- Au0.899Pt0.101 (composition converted from wt%, 673 K): linear thermal expansion coefficient (lab-measured) 13.17 10⁻⁶/K
- Ba8Ga16Ge30 (mean over range, 300 to 973 K): linear thermal expansion coefficient (lab-measured) 14.2 10⁻⁶/K